The band gap is 0 eV for CaTl3 and 1.8 eV for CdEr2S4.